E_g(CsSnI2Br) = 1.4 eV.

How wide is the gap in CrI3? It's approximately 1.2 eV.